Q: What standard entropy has been measured for GeSb2Te4 (layered tetradymite-like, silver-saturated, extrapolated from 455-505 K, 298 K)?
A: 308 J/(mol K).

Task: give the experimental result for NH4N3 (orthorhombic, 298 K).
Answer: standard entropy 113 J/(mol K)

Task: give the experimental result for AuCl3 (298 K).
Answer: standard entropy 148 J/(mol K)

Task: give the experimental result for Ti (298 K).
Answer: standard entropy 31 J/(mol K)

Task: give the experimental result for LaCl3 (hexagonal, 298 K).
Answer: standard entropy 138 J/(mol K)

Task: give the experimental result for Hg2Cl2 (298.15 K).
Answer: standard entropy 195 J/(mol K)

Task: give the experimental result for Sn (white, 298 K).
Answer: standard entropy 52 J/(mol K)

Q: What standard entropy has been measured for ZrCl4 (298 K)?
A: 182 J/(mol K).

Task: give the experimental result for Ga (Cmce, A11, 298 K).
Answer: standard entropy 41 J/(mol K)

Task: give the experimental result for MgSO4 (298 K).
Answer: standard entropy 91 J/(mol K)

Task: give the experimental result for CuTlS (298 K).
Answer: standard entropy 132 J/(mol K)

Task: give the experimental result for Mn2O3 (298 K).
Answer: standard entropy 111 J/(mol K)

Task: give the experimental result for VO (298.15 K).
Answer: standard entropy 39 J/(mol K)

Task: give the experimental result for GdNi5 (298.15 K).
Answer: standard entropy 221 J/(mol K)

Task: give the experimental result for As2Se3 (298.15 K).
Answer: standard entropy 206 J/(mol K)

Task: give the experimental result for Co3O4 (298 K).
Answer: standard entropy 114 J/(mol K)